According to lab measurements, Co0.8Mn0.2 (interdiffusion, for Co-Mn, 1133 to 1423 K) has an activation energy of diffusion of 257 kJ/mol.